formula & method & piezoelectric coefficient d15 [pC/N] \\
\hline
BaTiO3 (tetragonal) & experiment & 647 \\
BaTiO3 (ceramic, poled ceramic, at ultrasonic frequency, 298 K) & experiment & 260 \\
BaTiO3 & experiment & 587 \\
Ag3SbS3 (R3c, pyrargyrite) & experiment & 31.6 \\